Measured properties

compound, source, Curie temperature [°C]
"Fe0.512Ni0.488 (50 wt% Ni, annealed)", experimental, 500
Ba0.75Ca0.25Fe11.2Zn0.4Ti0.4O19 (powder), experimental, 324
Mn0.64Zn0.48Fe1.88O4.02, experimental, 74
"Fe (commercial iron, 0.2 wt% impurity)", experimental, 770
Tb, experimental, -50
Fe2.4Ti0.6O4 (titanomagnetite), experimental, 200
"Fe9S10 (hexagonal pyrrhotite, ferrimagnetic phase existing above 200 C)", experimental, 290
Ni0.4Fe2.6O4 (spinel), experimental, 575
"NiFe0.905Ga0.337Al0.758O4 (Fd-3m, spinel)", experimental, 150
(NiO)15(ZnO)34(Fe2O3)51 (ceramic), experimental, 70
"Mn3.84Cr0.16N0.96 (powder, perovskite type)", experimental, 488
"Fe2.58Ti0.42O4 (Fd-3m, inverse spinel)", experimental, 215